In the laboratory, BaZn(SCN)4(H2O)7 (tetragonal, calculated from X-ray cell) shows a density of 2 g/cm³.
According to lab measurements, HfH2 (tetragonal, 298 K) has a density of 11 g/cm³.
According to lab measurements, CaCl2 (Pnnm, hydrophilite) has a density of 2.2 g/cm³.
In the laboratory, LiAlSi2O6 (spodumene, from specific gravity) shows a density of 3.2 g/cm³.
In the laboratory, Pb9As4S15 (gratonite, specific gravity of mineral) shows a density of 6.2 g/cm³.
According to lab measurements, Nd2(SO4)3(H2O)5 (C2/c) has a density of 3.3 g/cm³.
According to lab measurements, Co (specific gravity relative to water) has a density of 8.9 g/cm³.
According to lab measurements, Mn (P4132, β, 298 K) has a density of 7.2 g/cm³.
According to lab measurements, EuNd2Se4 (I-43d, Th3P4 type) has a density of 7 g/cm³.
In the laboratory, Ni0.942Ti0.058 (polycrystal, 293 K) shows a density of 8.8 g/cm³.
In the laboratory, RhGe (experimental, not X-ray) shows a density of 9.7 g/cm³.
According to lab measurements, Pu0.967Ga0.033 (Fm-3m, δ (fcc), δ-Pu stabilised with 1 wt% Ga, 300 K) has a density of 16 g/cm³.